Laboratory data

Al2SiO4F2 (at 656 nm, topaz, natural crystal, least principal value) | experimental | refractive index 1.6132
TiO2 (I41/amd, anatase, pigment, average over directions, visible light) | experimental | refractive index 2.55
GaAs (at 500 nm) | experimental | refractive index 4.305
CaMgB6O11(H2O)6 (P2/c, at 589 nm, hydroboracite, greatest principal value) | experimental | refractive index 1.572